Measured properties

According to lab measurements, Ag (approximate value, temperature nominal, 273 K) has a heat capacity of 24.8 J/(mol K).

In the laboratory, BaO (298.15 K) shows a heat capacity of 47.5 J/(mol K).

According to lab measurements, KBr (cubic) has a heat capacity of 52.36 J/(mol K).

In the laboratory, Os (P63/mmc, hcp, 273 K) shows a heat capacity of 24.7 J/(mol K).

According to lab measurements, Te (291 K) has a heat capacity of 27 J/(mol K).

According to lab measurements, Ca (Fm-3m, fcc) has a heat capacity of 25.2 J/(mol K).

In the laboratory, MnO (298 K) shows a heat capacity of 45.4 J/(mol K).

According to lab measurements, MgAl2O4 (Fd-3m, spinel, 298 K) has a heat capacity of 115.4 J/(mol K).

In the laboratory, Fe shows a heat capacity of 26.59 J/(mol K).

According to lab measurements, Cr (mean over range, 273 to 373 K) has a heat capacity of 23.9 J/(mol K).

In the laboratory, I2 (282 to 371 K) shows a heat capacity of 57.4 J/(mol K).

In the laboratory, U (mean over 0-100 °C, 273 to 373 K) shows a heat capacity of 28.6 J/(mol K).

In the laboratory, Fe (polycrystal, ingot iron, 99.9% plus, 273 to 373 K) shows a heat capacity of 25.2 J/(mol K).

In the laboratory, Ge (298 K) shows a heat capacity of 22.3 J/(mol K).

In the laboratory, Li (296 K) shows a heat capacity of 24.99 J/(mol K).

In the laboratory, Mg3Al2Si3O12 (pyrope, smoothed fit to calorimetric data, 298 K) shows a heat capacity of 325.6 J/(mol K).

In the laboratory, ThO2 (300 K) shows a heat capacity of 61.92 J/(mol K).

According to lab measurements, Pr (298 K) has a heat capacity of 27.42 J/(mol K).

According to lab measurements, Ge (cubic) has a heat capacity of 23.46 J/(mol K).

According to lab measurements, Fe (Im-3m, bcc, mean over 0-100 C, 273 to 373 K) has a heat capacity of 25.5 J/(mol K).

In the laboratory, Pu (α, primitive monoclinic, 298 K) shows a heat capacity of 31.192 J/(mol K).

According to lab measurements, TeO2 (tetragonal, 298 K) has a heat capacity of 64.06 J/(mol K).

According to lab measurements, Ca(NO3)2(H2O)4 (solid) has a heat capacity of 344 J/(mol K).

In the laboratory, Mg2SiO4 (Pnma, forsterite, 298 K) shows a heat capacity of 118 J/(mol K).

According to lab measurements, Cu has a heat capacity of 24.9 J/(mol K).

In the laboratory, Cr2O3 (310 K) shows a heat capacity of 126 J/(mol K).

In the laboratory, Na (mean over 0-100 C, 273 to 373 K) shows a heat capacity of 28.21 J/(mol K).

In the laboratory, Co (298.15 K) shows a heat capacity of 25 J/(mol K).

According to lab measurements, C (Fd-3m, diamond, type IIa, 300 K) has a heat capacity of 6.13 J/(mol K).

According to lab measurements, Ca3Al2Si3O12 (grossular (garnet)) has a heat capacity of 332 J/(mol K).

In the laboratory, Tc (hcp, 298 K) shows a heat capacity of 24.5 J/(mol K).

According to lab measurements, Mg0.78Fe0.22SiO3 (bronzite, 273 K) has a heat capacity of 80.5 J/(mol K).